Values from experiment

YB4 (P4/mbm, tetragonal, calculated from lattice parameters) was studied experimentally, and its density equals 4.32 g/cm³. HgS (black, cubic) was studied experimentally, and its density equals 7.75 g/cm³. AgReO4 (298 K) was studied experimentally, and its density equals 7.05 g/cm³. As measured, Cs2KMoF6 (Fm-3m, powder, elpasolite) is found to have a density of 4.32 g/cm³. As measured, CdO (amorphous, colorless amorphous powder) is found to have a density of 6.95 g/cm³. As measured, Ca3(SiO3)2(OH)2(H2O)2 (Cc, afwillite, calculated from X-ray cell) is found to have a density of 2.65 g/cm³. LiAl(SiO3)2 (C2/c, spodumene, 298 K) was studied experimentally, and its density equals 3.188 g/cm³. Sn (bulk metal) was studied experimentally, and its density equals 7.28 g/cm³.